Experimental results

Hf3Si2 (P4/mbm, U3Si2 type) by measurement -> density 11 g/cm³
LiReO4 (P-1) by measurement -> density 4.8 g/cm³
Sn (Fd-3m, α (gray), 293 K) by measurement -> density 5.8 g/cm³
Pu (Fddd, γ, 483 K) by measurement -> density 17 g/cm³
Fe2O3 (maghemite, printed as specific gravity) by measurement -> density 4.9 g/cm³
C (graphite, specific gravity, water at 0 C = 1) by measurement -> density 2.2 g/cm³
Pb4FeSb6S14 (P21/c, jamesonite) by measurement -> density 5.6 g/cm³
H3BO3 (triclinic, 298 K) by measurement -> density 1.5 g/cm³
ZnS (F-43m, sphalerite, 298 K) by measurement -> density 4.1 g/cm³
Pb2(SO4)(SeO4) (P2221, olsacherite, calculated from X-ray cell) by measurement -> density 6.5 g/cm³
PbU2Se5 (orthorhombic, calculated from lattice parameters) by measurement -> density 8.8 g/cm³
SiC (primarily alpha) by measurement -> density 3.2 g/cm³